Laboratory data

## ZrO2 (heat of atomization, solid oxide)
Measured results
cohesive energy: 7.7 eV per atom

## Sb (trigonal)
Measured results
cohesive energy: 2.7 eV per atom

## Ni (0 K)
Measured results
cohesive energy: 4.435 eV per atom

## BiF3
Measured results
cohesive energy: 3.47 eV per atom

## CrN (Fm-3m, NaCl type)
Measured results
cohesive energy: 5.14 eV per atom

## In (enthalpy of sublimation)
Measured results
cohesive energy: 2.5 eV per atom

## Si (sublimation energy)
Measured results
cohesive energy: 4.7 eV per atom

## AlN (P63mc, wurtzite)
Measured results
cohesive energy: 5.835 eV per atom

## Mn3O4 (rhombic, 0 K)
Measured results
cohesive energy: 4.7658 eV per atom

## I (standard enthalpy of atomization, per I atom, from solid I2, not 0 K)
Measured results
cohesive energy: 1.114 eV per atom

## Br (solid, 0 K)
Measured results
cohesive energy: 1.222 eV per atom

## Cu2Te
Measured results
cohesive energy: 3.18 eV per atom